formula	magnetic order (measured)
NiF2 (non-collinear, weak ferromagnetism)	antiferromagnetic
CeNiGe3	antiferromagnetic
Na0.82CoO2 (A-type, ferromagnetic layers coupled antiferromagnetically)	antiferromagnetic
Ba3Cu2O4Cl2 (Pmma)	antiferromagnetic
FeOOH (goethite, with parasitic ferromagnetism)	antiferromagnetic
K2FeF5(H2O)	antiferromagnetic
SmMn6Al6 (R-3m, Th2Zn17 type)	antiferromagnetic
Cr (incommensurate spin density wave)	antiferromagnetic
CeMnO3 (orthorhombic perovskite)	antiferromagnetic
Fe2P (ambient pressure; antiferromagnetic under pressure)	ferromagnetic
CuCrO2 (R-3m, modulated 120 degree structure, not fully three-dimensional)	antiferromagnetic
CoRh2S4 (spinel)	antiferromagnetic
Yb0.89Fe4Sb12 (filled skutterudite)	ferromagnetic
Ce4Pt12Sn25	antiferromagnetic
CsCoCl3 (P63/mmc, below 9.2 K; antiferromagnetic from 9.2 to 21 K)	ferrimagnetic
YFe2	ferromagnetic
CsMnBr3 (120 degree triangular structure)	antiferromagnetic
EuTe (Fm-3m, NaCl structure, type II fcc ordering)	antiferromagnetic
SmCu3Fe4O12 (Im-3, A-site-ordered quadruple perovskite)	antiferromagnetic
MnO (NaCl structure)	antiferromagnetic
La2MnNiO6 (perovskite)	ferromagnetic
Zn0.934Co0.066O (film, epitaxial PLD film on (0001) sapphire)	ferromagnetic
Fe3Pt (fcc, atomically disordered)	ferromagnetic
Dy (below 85 K; helical antiferromagnetic above)	ferromagnetic
BaFe2Se3	antiferromagnetic
ErNi2B2C (incommensurate spin-density wave)	antiferromagnetic
TbNi2B2C	antiferromagnetic
NaMnF3 (perovskite)	antiferromagnetic
NpSb (NaCl type, type I)	antiferromagnetic
UPt3 (weak order with very small moments, coexists with superconductivity)	antiferromagnetic
GdAu2In	antiferromagnetic
La0.9Ce0.1Fe12B6 (R-3m, rhombohedral)	antiferromagnetic